Measured properties

## LaB6 (primitive cubic)
Experimental results
unit cell: a = 4.156 Å

## LiGaS2
Experimental results
unit cell: c = 6.218 Å

## PrRu4Sb12 (Im-3, filled skutterudite)
Experimental results
unit cell: a = 9.265 Å

## Ca3.3Li3.7Si8
Experimental results
unit cell: a = 13.523 Å, b = 10.262 Å, c = 4.442 Å

## BaTiO3 (tetragonal perovskite)
Experimental results
unit cell: a = 3.991 Å, c = 4.028 Å

## Mg0.67Mn0.33F2 (P42/mnm, rutile)
Experimental results
unit cell: a = 4.67 Å, c = 3.11 Å

## InAlCoO4 (R-3m, (1,1)-type)
Experimental results
unit cell: a = 3.301 Å

## Ti0.65Rh0.35 (Pm-3m, CsCl type)
Experimental results
unit cell: a = 3.11 Å